Experimental results

When ZrN (298 K) is measured, the resistivity is 21.1 μΩ cm.
Researchers measured Ti2AlC0.5N0.5 (211 MAX phase, 300 K) and found that its resistivity is 36 μΩ cm.
Researchers measured ZrC (Fm-3m, NaCl type (B1), 98% dense, 300 K) and found that its resistivity is 61 μΩ cm.
Researchers measured Mg (hcp) and found that its resistivity is 3.9 μΩ cm.
Researchers measured Tb (hcp, 298 K) and found that its resistivity is 110 μΩ cm.
Researchers measured Mo0.666W0.334 (probably heavily worked wire, 293 K) and found that its resistivity is 9 μΩ cm.
Researchers measured Ta (electrical conductivity, 298 K) and found that its resistivity is 12.3 μΩ cm.
When Cu (drawn, 373 K) is measured, the resistivity is 2.36 μΩ cm.
When Ga (along a, 298 K) is measured, the resistivity is 16.1 μΩ cm.
Researchers measured TiC (293 K) and found that its resistivity is 50 μΩ cm.
When Bi (conductivity, 273 K) is measured, the resistivity is 110 μΩ cm.
Researchers measured NiGe (film) and found that its resistivity is 15 μΩ cm.
When Pu (β, body-centred monoclinic, 473 K) is measured, the resistivity is 110 μΩ cm.
Researchers measured Ni (298 K) and found that its resistivity is 6.87 μΩ cm.
Researchers measured Bi2.2Sr2Ca0.8Cu2O8 (in the basal plane, 300 K) and found that its resistivity is 130 μΩ cm.
Researchers measured TiSi2 (Fddd, film, C54, approximate) and found that its resistivity is 16 μΩ cm.